composition	refractive index (measured)
KNbO3 (orthorhombic perovskite, mm2, along c)	2.212
AlPO4(H2O)2 (at 589 nm, variscite, least principal value)	1.563
LiNbO3 (at 633 nm, trigonal, along c)	2.2
PbSO4 (Pnma, at 430.8 nm, anglesite, middle principal value, 293 K)	1.9183
Be3Al2Si6O18 (at 589 nm, beryl, least principal value)	1.57
SmCl3(H2O)6 (at 589.3 nm, monoclinic, least principal value)	1.564
ZnGeP2 (tetragonal, in the basal plane, 293 K)	3.2324
CaF2 (Fm-3m, at 8950 nm, fluorite)	1.335